Ga2S3 (α (mC20)) | measured | unit cell a = 11.14 Å, b = 6.41 Å, c = 7.04 Å
Cu2S (high chalcocite, hexagonal, high-temperature form, above 103 C) | measured | unit cell c = 6.69 Å
C60 (fcc) | measured | unit cell a = 14.154 Å
Ce2Fe23B3 (I-43d, 298 K) | measured | unit cell a = 14.16 Å
SrSe (Fm-3m, NaCl type, 298 K) | measured | unit cell a = 6.243 Å
SrFeAsF (P4/nmm, powder, ZrCuSiAs type, 298 K) | measured | unit cell a = 3.999 Å, c = 8.972 Å
Tl2CaBa2Cu2O8 (pseudotetragonal subcell, oxygen content 8+delta) | measured | unit cell a = 3.84 Å, c = 29.1 Å
K2O2 | measured | unit cell a = 6.736 Å, b = 7.001 Å, c = 6.479 Å
Fe2Si2O6 (ferrosilite (orthopyroxene)) | measured | unit cell a = 18.427 Å, b = 9.076 Å, c = 5.237 Å
CsCuCl3 (P63/mmc, α, 470 K) | measured | unit cell a = 7.229 Å, c = 6.149 Å
PbPd3 (cubic (fcc)) | measured | unit cell a = 4.024 Å
Ba2NaNb5O15 (orthorhombic) | measured | unit cell a = 17.59 Å, b = 17.62 Å, c = 7.99 Å
NH4N3 (solid, space group setting Pman) | measured | unit cell a = 8.93 Å, b = 8.642 Å, c = 3.8 Å
Ce2N2O (hexagonal) | measured | unit cell a = 3.88 Å, c = 6.057 Å
LaCrO3 (orthorhombic) | measured | unit cell b = 7.791 Å, c = 5.484 Å
CdLi (289 K) | measured | unit cell a = 6.7 Å
LiZnNbO4 (P4122, powder, spinel-type, tetragonal) | measured | unit cell a = 6.079 Å, c = 8.401 Å
NpAl2 (Fd-3m, MgCu2 type) | measured | unit cell a = 7.769 Å
LaPbBiOS3 (polycrystal, tetragonal) | measured | unit cell a = 4.098 Å, c = 19.775 Å
Ni2O3 (film, hexagonal, Co2O3-like, phase identified from extra diffraction lines of oxidised Ni film) | measured | unit cell a = 4.61 Å, c = 5.61 Å
(TaSe4)3I (P4/mnc) | measured | unit cell a = 9.477 Å, c = 19.071 Å
W5Si3 (I4/mcm, W5Si3 type) | measured | unit cell a = 9.645 Å, c = 4.97 Å
Li2CO3 (zabuyelite) | measured | unit cell a = 8.361 Å, b = 4.976 Å, c = 6.193 Å
YBa2Cu3O7 (orthorhombic, fresh sample, oxygen content estimated from cell) | measured | unit cell a = 3.82 Å, b = 3.885 Å, c = 11.679 Å
Dy6Ge2.5S14 (hexagonal, Dy6Ge2.5S14 type) | measured | unit cell a = 9.73 Å, c = 5.82 Å
KCuF3 (tetragonal perovskite-type) | measured | unit cell a = 4.14 Å, c = 3.926 Å
Sm2(SO3)3(H2O)3 (triclinic) | measured | unit cell a = 9.528 Å, b = 8.798 Å, c = 6.647 Å
CaS (Fm-3m, NaCl type) | measured | unit cell a = 5.684 Å
Ag2CdI4 (P6/mmm, hexagonal, 298 K) | measured | unit cell a = 4.578 Å, c = 7.529 Å
Ba10(ReO5)6Cl2 (P63cm, apatite) | measured | unit cell c = 7.782 Å
RbIO3 (Pm-3m, cubic perovskite type (E21)) | measured | unit cell a = 4.53 Å
Pd2Zn (Ni2Si type) | measured | unit cell a = 7.65 Å, b = 5.35 Å, c = 4.14 Å